When As is measured, the unit cell is a = 3.754 Å, c = 10.52 Å.

When Ge3Sb4Te8 (Fm-3m, film, NaCl type, metastable) is measured, the unit cell is a = 6 Å.

When CrCl2 is measured, the unit cell is b = 5.98 Å.

Researchers measured Co2MnSn (Heusler) and found that its unit cell is a = 5.984 Å.

Researchers measured KGaGe1.37Sn0.63S6 (tetragonal) and found that its unit cell is a = 6.872 Å, c = 22.632 Å.

When RuO2 is measured, the unit cell is a = 4.5 Å, c = 3.107 Å.

When Ag3Mg (disordered) is measured, the unit cell is a = 4.111 Å.

When TlCu2Se2 (I4/mmm) is measured, the unit cell is a = 3.857 Å, c = 14.038 Å.

When Li0.648Zn0.2Ti0.5Mn0.05Fe1.598O4 (Fd-3m, ceramic, spinel, sintered 1283 K for 4 h, 95.8% main phase) is measured, the unit cell is a = 8.364 Å.

Researchers measured Mo2N (I41/amd, tetragonal) and found that its unit cell is a = 4.21 Å, c = 8.06 Å.

Researchers measured SrMgP2O7 (form I, alpha-Ca2P2O7 type) and found that its unit cell is a = 5.309 Å, b = 8.299 Å, c = 12.68 Å.

Researchers measured NdBr3 and found that its unit cell is a = 9.15 Å, b = 12.63 Å, c = 4.1 Å.

Researchers measured AlTb3C (Pm-3m, cubic antiperovskite) and found that its unit cell is a = 4.876 Å.

When La2Pb3Sn3S12 (orthorhombic) is measured, the unit cell is a = 3.97 Å, b = 20.329 Å, c = 11.606 Å.

Researchers measured TiB2 (film, phase in multiphase electroexplosion-alloyed layer on steel) and found that its unit cell is a = 3.019 Å.

Researchers measured Lu2Fe16Ru (hexagonal, 298 K) and found that its unit cell is c = 8.312 Å.